How wide is the bandgap in Tl2SiS3? It's 2.6 eV.

Tl3AsSe3 has a bandgap of around 1.3 eV.

TlBr has a 2.68 eV bandgap.

What is the bandgap of Hg5Tl7? It has none, as it is a metal.

The bandgap of LaTl3 is 0 eV, as it is metallic.

E_g(Tl4GeS4) = 2.1 eV.